Laboratory data

When Al2O3 (at 589 nm) is measured, the refractive index is 1.761.
Researchers measured Na4Al3Si9O24Cl (at 589 nm, marialite, along c) and found that its refractive index is 1.531.
When TeO2 (amorphous, at 1550 nm, bulk glass) is measured, the refractive index is 2.12.
When AlO(OH) (Pnma, at 589 nm, diaspore, least principal value) is measured, the refractive index is 1.694.